Laboratory data

According to lab measurements, NdN (Fm-3m, NaCl type) has a unit cell of a = 5.15 Å.

In the laboratory, NaHoF4 (P-6, hexagonal, low-temperature) shows a unit cell of a = 5.98 Å, c = 3.53 Å.